Experimental results

Q: What saturation magnetisation has been measured for FeCoNiAl0.2Si0.2 (fcc)?
A: 1.15 T.

Task: give the experimental result for Fe2O3 (R-3c, hematite, approximate, parasitic ferromagnetism of antiferromagnet).
Answer: saturation magnetisation 0.00276 T

Task: give the experimental result for Fe (bcc, bulk, 0 K).
Answer: saturation magnetisation 2.14 T

Q: What saturation magnetisation has been measured for ErFeO3 (weak ferromagnetism of canted antiferromagnet)?
A: 0.008093 T.

Task: give the experimental result for NdFe11TiN0.8 (I4/mmm, ThMn12 type, 298 K).
Answer: saturation magnetisation 1.37 T

Q: What saturation magnetisation has been measured for MnAs (298 K)?
A: 0.842 T.

Task: give the experimental result for Y3Fe5O12 (extrapolated to 0 K, 0 K).
Answer: saturation magnetisation 0.251 T

Task: give the experimental result for Ni (Fm-3m, film, fcc, typical value, sputtered).
Answer: saturation magnetisation 0.503 T